Reported measurements

compound	static permittivity (experimental)
Pb0.95Sr0.05Zr0.53Ti0.47O3 (ceramic, poled, constant stress (eps33T), along poling axis)	1000
BaTiO3 (tetragonal, constant stress, engineered domains, domain size 22 um, along [111], 298 K)	2010
Na0.8Cd0.1NbO3 (ceramic, poled piezoelectric ceramic, eps33 along poling axis)	2000
Ge (low audio frequency, 298 K)	16
LiNbO3 (clamped, along c, 299 K)	26
CaCO3 (aragonite, at radio frequency, along b)	9.7
Si3N4 (amorphous, film, vapor-phase or sputtered film)	7.6
SnTe3O8 (ceramic, at 4 GHz)	32